Laboratory data

InAs was studied experimentally, and its heat of fusion equals 18.4 kcal/mol.
Cl2 (solid) was studied experimentally, and its heat of fusion equals 1.5 kcal/mol.
As measured, Si (crystalline) is found to have a heat of fusion of 12.1 kcal/mol.
As measured, NH4NO3 (solid) is found to have a heat of fusion of 1.539 kcal/mol.
LiNO3 was studied experimentally, and its heat of fusion equals 6.06 kcal/mol.
Li2HfCl6 was studied experimentally, and its heat of fusion equals 8.8 kcal/mol.
As measured, PbCl2 is found to have a heat of fusion of 5.23 kcal/mol.
As measured, Sb is found to have a heat of fusion of 4.75 kcal/mol.
Al2O3 was studied experimentally, and its heat of fusion equals 28.3 kcal/mol.
InSb was studied experimentally, and its heat of fusion equals 11.6 kcal/mol.
Tm was studied experimentally, and its heat of fusion equals 4.015 kcal/mol.
As measured, Se (hexagonal) is found to have a heat of fusion of 1.56 kcal/mol.
BaB8O13 (orthorhombic) was studied experimentally, and its heat of fusion equals 27.6 kcal/mol.
K (bcc) was studied experimentally, and its heat of fusion equals 0.57 kcal/mol.
As measured, TeF4 is found to have a heat of fusion of 6.35 kcal/mol.
As measured, Gd is found to have a heat of fusion of 2.403 kcal/mol.
LaTl3 (Pm-3m, AuCu3 type) was studied experimentally, and its heat of fusion equals 20.28 kcal/mol.
As measured, CdBr2 is found to have a heat of fusion of 7.97 kcal/mol.
As measured, TlI (β) is found to have a heat of fusion of 3.52 kcal/mol.
As measured, CuCl is found to have a heat of fusion of 1.75 kcal/mol.
CaCl2 was studied experimentally, and its heat of fusion equals 6.78 kcal/mol.
V was studied experimentally, and its heat of fusion equals 5.5 kcal/mol.
H4P2O7 (at 61 C) was studied experimentally, and its heat of fusion equals 2.2 kcal/mol.
As measured, Na2WO4 is found to have a heat of fusion of 5.8 kcal/mol.
As measured, O2 (solid) is found to have a heat of fusion of 0.096 kcal/mol.
NaClO3 was studied experimentally, and its heat of fusion equals 5.15 kcal/mol.
LiF was studied experimentally, and its heat of fusion equals 6.2 kcal/mol.
As measured, PbCl2 is found to have a heat of fusion of 5.8 kcal/mol.
As measured, Si (Fd-3m, diamond) is found to have a heat of fusion of 12.1 kcal/mol.
As measured, Ca(NO3)2(H2O)4 is found to have a heat of fusion of 7.94 kcal/mol.
As measured, BrF3 (solid) is found to have a heat of fusion of 2.87 kcal/mol.
As measured, Na2MoO4 is found to have a heat of fusion of 5.12 kcal/mol.